Values from experiment

composition & method & melting point [°C] \\
\hline
V6Si5 (Immm, Nb6Sn5 type, incongruent) & experiment & 1670 \\
KClO4 & experiment & 585 \\
MgO (fcc) & experiment & 2800 \\
NaCl(H2O)2 (hydrohalite, incongruent, to NaCl and saturated solution) & experiment & 0.1 \\
Fe & experiment & 1540 \\
Cu2O & experiment & 1244 \\
Y0.5Nd0.5Ba2Cu3O7 (incongruent (peritectic), oxygen content 7-δ) & experiment & 1049 \\
B2F4 & experiment & -56 \\
CrF3 & experiment & 1404 \\
TaN (δ, fcc) & experiment & 2950 \\
Na7U6F31 (congruent) & experiment & 718 \\
Ag2FeSiSe4 (orthorhombic) & experiment & 569 \\
SiO2 (in air) & experiment & 1700 \\
Xe (solid, at 611 mm Hg) & experiment & -111.9 \\
Sb (grey) & experiment & 630.5 \\
S (S8 molecular) & experiment & 119 \\